Si2N2O (sinoite, calculated density) was studied experimentally, and its density equals 2.8 g/cm³. Hf (293 K) was studied experimentally, and its density equals 13 g/cm³. As measured, PrRh1.2Sn4.2 (phase I, primitive cubic, 298 K) is found to have a density of 8.3 g/cm³. KAlSi3O8 was studied experimentally, and its density equals 2.6 g/cm³. As measured, MgCO3 (magnesite) is found to have a density of 3 g/cm³. In (face-centred tetragonal, 293 K) was studied experimentally, and its density equals 7.3 g/cm³. As measured, UB4 (tetragonal) is found to have a density of 9.4 g/cm³. Ti (purity above 99%, 296 K) was studied experimentally, and its density equals 4.5 g/cm³.